Reported measurements

composition, source, second-harmonic coefficient [pm/V]
LiB3O5 (d15), measured, 0.7
LiInSe2 (d31), measured, 10.6
BiB3O6 (d35), measured, -0.9
"KH2PO4 (at 694.3 nm, orthorhombic, d31, phase below -150 C, relative to tetragonal KDP d36)", measured, 0.51
"LiNbO3 (at 1064 nm, d22, congruent melting composition)", measured, 2.3
"LiTaO3 (3m, d33, near-stoichiometric, fundamental 1064 nm where available)", measured, -14.5
"HgS (at 10600 nm, d11, crystal class 32)", measured, 50.3
"RbTiOAsO4 (at 1064 nm, d33, measured relative to KDP d36)", measured, 12.1
"AgGaS2 (I-42d, chalcopyrite, d36 = d14 = d25)", measured, 17.5
LiNbO3, measured, -27
"BaTiO3 (at 1058 nm, tetragonal, d31)", measured, 17.97
"KTiOAsO4 (mm2, d24, fundamental 1064 nm where available)", measured, 3.6
"LiNbO3 (at 1064 nm, trigonal, d31, congruent)", measured, 4.53
"ZnSe (at 1058 nm, cubic, class -43m, d36)", measured, 26.6
"Ba2NaNb5O15 (at 1064.2 nm, chi(2)zzz, equal to 2 d33)", measured, -40
"LiB3O5 (at 1064 nm, d33)", measured, 0.05